As measured, GeTe (polycrystal, 7.8e+20 carriers per cm³, rhombohedral, 298 K) is found to have a hole mobility of 54.17 cm²/(V s). MnTe (8e+19 carriers per cm³, p-type, hole density as measured at 77 K, 307 K) was studied experimentally, and its hole mobility equals 5 cm²/(V s). C (Fd-3m, diamond, type IIb, p-type, 300 K) was studied experimentally, and its hole mobility equals 1550 cm²/(V s). SiC (P63mc, 1e+16 carriers per cm³, 6H, p-type, carriers is acceptor density, 300 K) was studied experimentally, and its hole mobility equals 90 cm²/(V s). As measured, C (Fd-3m, diamond, heavy holes only, ultrapure, from scattering time and mass, drift, 10 K) is found to have a hole mobility of 240000 cm²/(V s). PbS (drift, 300 K) was studied experimentally, and its hole mobility equals 700 cm²/(V s). In0.53Ga0.47As (p-type, acceptor density 1e17 cm-3, 300 K) was studied experimentally, and its hole mobility equals 300 cm²/(V s). GaAs (2.3e+16 carriers per cm³, p-type, Ag-diffused at 1000 C, compensated, Hall) was studied experimentally, and its hole mobility equals 415 cm²/(V s). ZnGeP2 (I-42d, 1.5e+10 carriers per cm³, chalcopyrite, undoped, p-type, Hall, 300 K) was studied experimentally, and its hole mobility equals 60 cm²/(V s). As measured, Si (film, 6e+16 carriers per cm³, p-type, Ga-doped, LPE from Sn, cooled 0.5 C/min) is found to have a hole mobility of 232 cm²/(V s). GaSb (zincblende, 300 K) was studied experimentally, and its hole mobility equals 800 cm²/(V s). In2Te3 was studied experimentally, and its hole mobility equals 50 cm²/(V s).